Measured properties

formula & method & transverse speed of sound [km/s] \\
\hline
PbS (galena, along [111], 298 K) & experiment & 2.33 \\
Mg3Si2O5(OH)4 (serpentine) & experiment & 3.74 \\
Cu (rolled, isotropic) & experiment & 2.27 \\
GaAs (polarised along <110>, along [111], 300 K) & experiment & 2.796 \\
FeAl2O4 (Fd-3m, spinel, displacement [001], along [110]) & experiment & 5.585 \\
Al2SiO5 (Pnma, sillimanite, Hill average from single-crystal elastic constants, 298 K) & experiment & 5.353 \\
CrCoNi (polycrystal, fcc) & experiment & 3.181 \\
Pb5(GeO4)(VO4)2 (polarised along x, along y) & experiment & 1.66 \\